Laboratory data

| formula | work function [eV], experimental |
|---|---|
| Fe (Im-3m, (100) face, bcc) | 4.67 |
| Ir | 5.46 |
| Pr2O3 (apparent, from Richardson plot) | 2.8 |
| Pt (fcc) | 5.48 |
| Ni (Fm-3m, A1 (fcc)) | 5.01 |
| Sm (rhombohedral) | 2.7 |
| Ni (paramagnetic, above Curie point, 1108 K) | 5.2 |
| AlSb (F-43m, zincblende) | 4.86 |
| Au (film, evaporated on cleaved Si in ultrahigh vacuum) | 5.1 |
| Mo ((110) face) | 4.83 |
| Al2O3 (effective thermionic work function at T, 1400 K) | 4.4 |
| Cs2O (n-type, approximate) | 0.6 |